As measured, SiC (maximum, high temperature (about 2400 C), for Be) is found to have a solid solubility of 8e+20 per cm³.

As measured, Si (approximate solid-solubility limit, for As) is found to have a solid solubility of 1.5e+21 per cm³.

As measured, Ge (for Li, 1073 K) is found to have a solid solubility of 7e+18 per cm³.

As measured, Ge (for Al, 1073 K) is found to have a solid solubility of 4e+20 per cm³.